Reported measurements

Experiments find that AuBa2Ca2Cu3O9 (Pmmm, maximum Tc) has a superconducting temperature of 30 K.
Experiment gives Hg (solid) a superconducting temperature of 4 K.